Measured properties

HfO2 (film, approximate) | measured | static permittivity 20
GaAs (at 3 GHz, 300 K) | measured | static permittivity 12.9
PbZr0.52Ti0.48O3 (film, perovskite, at 10 kHz, maximum over DC bias sweep, annealed at 650 C, 298 K) | measured | static permittivity 1450
InSb (zincblende, 298 K) | measured | static permittivity 17.7
Na6Mo11O36 (ceramic, microwave, 9.764 GHz) | measured | static permittivity 9.9
MgAl2O4 (Fd-3m, ceramic, spinel, at 8.5 GHz) | measured | static permittivity 8.26
Y3AlFe4O12 (garnet) | measured | static permittivity 15.1
LiNbO3 (clamped, in the basal plane) | measured | static permittivity 43
LiNbO3 (eps22, clamped, congruent, in the basal plane, 298 K) | measured | static permittivity 62
BaZn0.18Co0.12Nb0.6Ga0.05Ta0.05O3 (ceramic, microwave) | measured | static permittivity 35
Al2O3 (representative value, very low audio frequency, 298 K) | measured | static permittivity 8.8
SiO2 (ceramic, cristobalite, microwave frequency) | measured | static permittivity 3.81